Q: What refractive index has been measured for CdS (at 400 nm, hexagonal)?
A: 2.5.